Researchers measured GeS2 (II) and found that its unit cell is a = 5.48 Å, c = 9.14 Å. Researchers measured Ce3Si2 and found that its unit cell is a = 7.79 Å, c = 4.36 Å. Researchers measured V (Im-3m, bcc, 293 K) and found that its unit cell is a = 3.027 Å. Researchers measured SrO2 (I4/mmm, C11, CaC2 type) and found that its unit cell is a = 3.54 Å, c = 6.55 Å. When Mo3Ga (cubic) is measured, the unit cell is a = 4.932 Å. Researchers measured AlB12 (γ) and found that its unit cell is a = 16.6 Å, b = 17.5 Å, c = 10.2 Å. Researchers measured Bi2O3 (ε) and found that its unit cell is a = 4.955 Å, c = 12.73 Å. Researchers measured ZrSbCo (F-43m, MgAgAs type (half-Heusler)) and found that its unit cell is a = 6.068 Å. Researchers measured PaO2 (Fm-3m, fluorite type) and found that its unit cell is a = 5.505 Å. Researchers measured CdInSe2 (tetragonal) and found that its unit cell is a = 12.125 Å, c = 7.14 Å. Researchers measured Be22Re (Fd-3m) and found that its unit cell is a = 11.56 Å. When LiH (cF8) is measured, the unit cell is a = 4.09 Å. When TlAsS2 is measured, the unit cell is a = 15.05 Å, b = 11.333 Å, c = 6.112 Å. Researchers measured MoB (β, orthorhombic) and found that its unit cell is a = 3.16 Å, b = 8.44 Å, c = 3.08 Å. Researchers measured (NH4)2MnI2Cl2 (I4/mmm, K2NiF4 type) and found that its unit cell is a = 5.102 Å, c = 17.71 Å. Researchers measured ICl2AlCl4 (monoclinic) and found that its unit cell is a = 6.92 Å, b = 11.02 Å, c = 6.11 Å. When PbGa12O19 (P63/mmc, magnetoplumbite) is measured, the unit cell is a = 5.82 Å, c = 23.056 Å. When Cu9S5 (roxbyite) is measured, the unit cell is a = 53.79 Å, b = 30.9 Å, c = 13.36 Å. Researchers measured Sc2PbS4 (orthorhombic, alternative axis setting, b longest) and found that its unit cell is a = 11.659 Å, b = 13.693 Å, c = 3.753 Å. Researchers measured CsNiFeF6 (cubic) and found that its unit cell is a = 10.35 Å. Researchers measured Kr (Fm-3m, fcc, about 98% pure, 20.6 K) and found that its unit cell is a = 5.6 Å. When NaBe4SbO7 (P63mc, swedenborgite) is measured, the unit cell is a = 5.43 Å, c = 8.82 Å. When AgCd (Pm-3m, β' (B2), stable below 210 °C) is measured, the unit cell is a = 3.332 Å. When C (graphite) is measured, the unit cell is a = 2.461 Å, c = 6.703 Å. When NaCrSe2 (R-3m, CsCl2I type) is measured, the unit cell is a = 3.708 Å, c = 20.29 Å. Researchers measured CeRh (CrB type) and found that its unit cell is a = 3.855 Å. When Cs2CuBr4 (orthorhombic Pnma, 298 K) is measured, the unit cell is a = 10.17 Å, b = 7.956 Å, c = 12.915 Å. Researchers measured AlB2 (P6/mmm, AlB2 type) and found that its unit cell is a = 3.005 Å, c = 3.253 Å. When KrF2 (tetragonal) is measured, the unit cell is a = 6.533 Å, c = 5.831 Å. Researchers measured KZnF3 (perovskite, distorted perovskite, multiple cell) and found that its unit cell is a = 8.1 Å, b = 8.1 Å, c = 8.1 Å. When Ti4AlN3 (hexagonal, 298 K) is measured, the unit cell is a = 2.99 Å, c = 23.38 Å. When UGa5Pd (P4/mmm, HoGa5Co type) is measured, the unit cell is a = 4.321 Å, c = 6.862 Å.